Reported measurements

As measured, AgCd2GaSe4 (orthorhombic wurtzite superstructure, calculated from lattice parameters) is found to have a density of 5.763 g/cm³. Al2SiO5 (Pnnm, andalusite, approximate) was studied experimentally, and its density equals 3.2 g/cm³. As measured, CsBr (initial density of shock specimen) is found to have a density of 4.43 g/cm³. As measured, Ca2ZnBe(PO4)2(PO3OH)(H2O)4 (P-1, ehrleite) is found to have a density of 2.64 g/cm³. As measured, B4C (ceramic, hot pressed, porosity <5%, 296 K) is found to have a density of 2.51 g/cm³. As measured, FeSe2 (Pnnm, 300 K) is found to have a density of 7.134 g/cm³. As measured, ZrC (Fm-3m, cubic, NaCl-type, X-ray density) is found to have a density of 6.59 g/cm³. As measured, NH4NO3 (Pnma, G0_10 orthorhombic, stable 32.1 to 84.2 C) is found to have a density of 1.66 g/cm³. As measured, HgS (black, cubic, 298 K) is found to have a density of 7.73 g/cm³. Rb (bcc) was studied experimentally, and its density equals 1.52 g/cm³. As measured, Gd3Ga5O12 (ceramic, cubic garnet, Cr,Ce-doped scintillator) is found to have a density of 7.09 g/cm³. GeS2 (P21/c, high-temperature form) was studied experimentally, and its density equals 2.89 g/cm³.